Reported measurements

Experiments find that Si (amorphous, film, hydrogenated a-Si:H, free-carrier mobility) has a hole mobility of 0.6 cm²/(V s). Experiment gives SnSe (polycrystal, 7.9e+15 carriers per cm³, undoped, ball-milled 5 h, sintered 0.5 h, Hall) a hole mobility of 3.58 cm²/(V s).